Values from experiment

## Ag0.7Zn0.3 (α)
Lab-measured results
vacancy formation energy: 0.84 eV

## Cu
Lab-measured results
vacancy formation energy: 1.22 eV

## Fe (bcc, ferromagnetic)
Lab-measured results
vacancy formation energy: 1.6 eV

## Mo (bcc)
Lab-measured results
vacancy formation energy: 3.2 eV

## Al (fcc, recommended value from several measurements)
Lab-measured results
vacancy formation energy: 0.73 eV

## Fe (α)
Lab-measured results
vacancy formation energy: 1.6 eV

## Ge (approximate value)
Lab-measured results
vacancy formation energy: 2.6 eV

## GaAs (neutral vacancy, effective formation enthalpy (depends on As vapour pressure), for Ga)
Lab-measured results
vacancy formation energy: 3.26 eV